Measured properties

AgBr | lab-measured | electron mass 0.287 m_e